Experimental results

According to lab measurements, HgCl2(HgO)3 (298 K) has a formation enthalpy of -537.35 kJ/mol.
In the laboratory, CaHPO4(H2O)2 (brushite, 298 K) shows a formation enthalpy of -2403.6 kJ/mol.
In the laboratory, ZnCr2O4 (298 K) shows a formation enthalpy of -1554 kJ/mol.
According to lab measurements, CaC2 (298 K) has a formation enthalpy of -62.7 kJ/mol.
According to lab measurements, Pb5Bi18Se32 (298 K) has a formation enthalpy of -1940 kJ/mol.
In the laboratory, Pb2Bi2Te5 shows a formation enthalpy of -225 kJ/mol.
According to lab measurements, UO3 has a formation enthalpy of -1218.4 kJ/mol.
In the laboratory, RbOH (298 K) shows a formation enthalpy of -419 kJ/mol.
In the laboratory, MoBr3 shows a formation enthalpy of -259 kJ/mol.
According to lab measurements, Na3PO4 (298 K) has a formation enthalpy of -1925 kJ/mol.
According to lab measurements, Fe0.95O (Fm-3m, NaCl type, 298 K) has a formation enthalpy of -264 kJ/mol.
According to lab measurements, Cu2Sb (298 K) has a formation enthalpy of -11.7 kJ/mol.
According to lab measurements, MnS (green, 298 K) has a formation enthalpy of -214.2 kJ/mol.
In the laboratory, MnBr2 (298 K) shows a formation enthalpy of -371.1 kJ/mol.
According to lab measurements, FeCO3 (siderite, 298 K) has a formation enthalpy of -753.8 kJ/mol.
According to lab measurements, NpCl3 (hexagonal, 298 K) has a formation enthalpy of -904 kJ/mol.
In the laboratory, BaSO4 (barite, 298 K) shows a formation enthalpy of -1473.6 kJ/mol.
According to lab measurements, CaB4O7 (298 K) has a formation enthalpy of -3340.9 kJ/mol.
According to lab measurements, KICl4 (P21/c, monoclinic, H0_10, 298 K) has a formation enthalpy of -570 kJ/mol.
According to lab measurements, CaMg2 (P63/mmc, MgZn2 type (C14), 298 K) has a formation enthalpy of -40.2 kJ/mol.
In the laboratory, B2S3 shows a formation enthalpy of -239 kJ/mol.
According to lab measurements, U3Si5 (298 K) has a formation enthalpy of -354.6 kJ/mol.
In the laboratory, SnS (298 K) shows a formation enthalpy of -108.4 kJ/mol.
In the laboratory, FeS (298.15 K) shows a formation enthalpy of -95.12 kJ/mol.
According to lab measurements, NbC (Fm-3m, B1 (rock salt), 298 K) has a formation enthalpy of -140.7 kJ/mol.
In the laboratory, Al2O3 (298 K) shows a formation enthalpy of -1665 kJ/mol.
In the laboratory, RbBr (298 K) shows a formation enthalpy of -395 kJ/mol.
According to lab measurements, ThC (cubic, 298 K) has a formation enthalpy of -126.4 kJ/mol.
According to lab measurements, Al3Ti (I4/mmm, DO22, 298 K) has a formation enthalpy of -146.4 kJ/mol.
According to lab measurements, NaNbO3 (Pbcm, orthorhombic, 298 K) has a formation enthalpy of -1287 kJ/mol.
In the laboratory, Mg3Si4O10(OH)2 (talc, from the elements, adjusted for consistency with phase equilibria, 298 K) shows a formation enthalpy of -5897.4 kJ/mol.
According to lab measurements, Na2Si2O5 (298 K) has a formation enthalpy of -2473.6 kJ/mol.